Laboratory data

formula	monoclinic angle β (experimental) [°]
LiK2BP2O8 (monoclinic)	95.043
Cs2U(SO4)3(H2O)2	102.18
NaBr(H2O)2	113.49
NaCaAlF6(H2O) (pachnolite)	90.36
LiAlSi4O10 (petalite)	105.9
HfS3 (monoclinic)	98.4
CuCl2 (monoclinic, 298 K)	121
Na3Mn(PO4)(CO3) (sidorenkite)	90.1